Na3MnTi(PO4)3 (R-3c, rhombohedral) by measurement -> unit cell a = 8.825 Å, c = 21.708 Å
VO (Fm-3m, NaCl type) by measurement -> unit cell a = 4.046 Å
Li2Cr2O7(H2O)2 by measurement -> unit cell a = 13.3 Å, b = 7.51 Å, c = 7.67 Å
PrSn3 (278 K) by measurement -> unit cell a = 4.715 Å
Lu3InN (cubic) by measurement -> unit cell a = 4.672 Å
Li0.5Fe2.5O4 (ordered structure) by measurement -> unit cell a = 8.338 Å
LiNi0.5Mn1.5O4 (ordered spinel, fully lithiated, cation-ordered) by measurement -> unit cell a = 8.17 Å
K2TbO3 (β, hexagonal cell) by measurement -> unit cell a = 3.48 Å, c = 18.62 Å
LiNbO3 (R3c, ferroelectric, 298 K) by measurement -> unit cell a = 5.15 Å, c = 13.863 Å
Fe0.4Tc0.6 (P42/mnm, sigma, annealed at 1075 C) by measurement -> unit cell a = 9.13 Å, c = 4.788 Å
Ni3Sn4 (Ni3Sn4 type) by measurement -> unit cell b = 4.058 Å
NaPb (I41/acd, NaPb type) by measurement -> unit cell a = 10.58 Å, c = 17.75 Å
MnGa4S7 (orthorhombically distorted wurtzite superstructure, wurtzite-type subcell, not full supercell) by measurement -> unit cell a = 3.8 Å, b = 6.45 Å, c = 6.09 Å
Ti3Ir (Pm-3n, A15) by measurement -> unit cell a = 5.01 Å
Mg2SiO4 (forsterite) by measurement -> unit cell a = 4.77 Å, b = 10.26 Å, c = 5.99 Å
InP (298 K) by measurement -> unit cell a = 5.9 Å
TiSb2 by measurement -> unit cell a = 6.666 Å, c = 5.817 Å
Rb2O2 (orthorhombic) by measurement -> unit cell a = 4.201 Å, b = 7.075 Å, c = 5.983 Å
PbO (tP4) by measurement -> unit cell a = 3.97 Å
CaBe(PO4)F (herderite) by measurement -> unit cell a = 9.8 Å, b = 7.68 Å, c = 4.8 Å
HgBa2Ca2Cu3O8 (ceramic, Hg-1223) by measurement -> unit cell c = 15.85 Å
Sc4Ba3O9 (hexagonal) by measurement -> unit cell a = 5.794 Å, c = 23.74 Å
CaSO4(H2O)2 (gypsum) by measurement -> unit cell a = 6.52 Å, b = 15.18 Å, c = 6.29 Å
CuCr2S4 (spinel) by measurement -> unit cell a = 9.82 Å